Task: give the experimental result for SiO2 (at 589 nm, low cristobalite, tetragonal, along c).
Answer: refractive index 1.484

Q: What refractive index has been measured for Cs2Mn(SO4)2(H2O)6 (P21/c, at 589.3 nm, Tutton salt, greatest principal value, 298 K)?
A: 1.5025.

Q: What refractive index has been measured for Na2Ca2Si9Al6O30(H2O)8 (at 589 nm, greatest principal value)?
A: 1.5075.

Task: give the experimental result for In0.53Al0.11Ga0.36As (film, at 1600 nm).
Answer: refractive index 3.454

Q: What refractive index has been measured for Al2SiO5 (at 589 nm, sillimanite, middle principal value)?
A: 1.67.

Q: What refractive index has been measured for Si (average index)?
A: 3.49.

Task: give the experimental result for CaZn(SiO3)2 (at 589 nm, middle principal value).
Answer: refractive index 1.69

Q: What refractive index has been measured for ZnSO4 (at 589 nm, zinkosite, least principal value)?
A: 1.658.

Q: What refractive index has been measured for GaNH4(SO4)2(H2O)12 (Pa-3, at 589 nm, alum)?
A: 1.4684.

Q: What refractive index has been measured for CsI (at 565 nm, Tl-doped, at emission maximum)?
A: 1.8.

Task: give the experimental result for NaAl3(PO4)2(OH)4 (at 589 nm, brazilianite, least principal value).
Answer: refractive index 1.6

Task: give the experimental result for Sr2B11O16(OH)5(H2O) (at 589 nm, p-veatchite, greatest principal value).
Answer: refractive index 1.62